The conduction band of YMoB4 lies approximately 0.28 eV above its valence band. Mo0.8Rh0.2 is a metal, with no band gap.